Experimental results

## Ba (for H)
Lab-measured results
activation energy of diffusion: 0.1969 eV

## Si (intrinsic diffusion, average of several experimental sources, for B)
Lab-measured results
activation energy of diffusion: 3.6 eV

## Ni (from jump frequency in dilute Ni alloys, for H, 120 to 155 K)
Lab-measured results
activation energy of diffusion: 0.35 eV

## Si (apparent activation energy, for O)
Lab-measured results
activation energy of diffusion: 2.44 eV

## Na (for Na)
Lab-measured results
activation energy of diffusion: 0.454 eV

## Nb (0.15 at.% O, for O, 315 to 423 K)
Lab-measured results
activation energy of diffusion: 1.16 eV

## FeO (for Fe, 873 to 1183 K)
Lab-measured results
activation energy of diffusion: 1.08 eV

## Si (low dopant concentration, below 1e18 cm-3, for Al)
Lab-measured results
activation energy of diffusion: 3.41 eV

## Ge (for Ge, 816 to 963 K)
Lab-measured results
activation energy of diffusion: 3 eV

## SiO2 (amorphous, film, H+ ions, buried oxide, from mobility, for H)
Lab-measured results
activation energy of diffusion: 0.8 eV

## NbH0.70 (β, for H, 220 to 330 K)
Lab-measured results
activation energy of diffusion: 0.22 eV

## SiO2 (amorphous, film, thermally grown oxide on silicon, for P)
Lab-measured results
activation energy of diffusion: 1.3877 eV

## Ag0.56Au0.44 (for Au)
Lab-measured results
activation energy of diffusion: 1.99 eV

## Si (doubly negative defect component, equilibrium, for P)
Lab-measured results
activation energy of diffusion: 4.37 eV

## GaAs (for Sn, 1343 to 1473 K)
Lab-measured results
activation energy of diffusion: 2.49 eV

## Si (intrinsic, substitutional dopant, for Bi)
Lab-measured results
activation energy of diffusion: 3.85 eV

## Fe1.67Ge (P63/mmc, B8_2 (Ni2In type), β, printed as Q/R, for Mn, in the basal plane)
Lab-measured results
activation energy of diffusion: 2.84 eV

## ZnSe (powder, 0.10 atm zinc, for Zn, 993 to 1073 K)
Lab-measured results
activation energy of diffusion: 3.45 eV

## Si (interstitial Ti, for Ti)
Lab-measured results
activation energy of diffusion: 1.79 eV

## Ge (for Ge)
Lab-measured results
activation energy of diffusion: 3.1 eV

## Si (for He, 1243 to 1473 K)
Lab-measured results
activation energy of diffusion: 1.3 eV

## HgSe (for Sb, 813 to 903 K)
Lab-measured results
activation energy of diffusion: 0.85 eV

## Mg (hcp, self-diffusion, first of two listed values, for Mg)
Lab-measured results
activation energy of diffusion: 1.4 eV

## Pd (Fm-3m, fcc, alpha phase, H/Pd = 0.02, for H, 570 to 700 K)
Lab-measured results
activation energy of diffusion: 0.16 eV